Values from experiment

Experiments find that Ta2O5 (amorphous, film, dual ion beam sputtered, as deposited) has a hardness of 6.5 GPa.
Experiment gives SiC (abrasive grain material) a hardness of 29 GPa.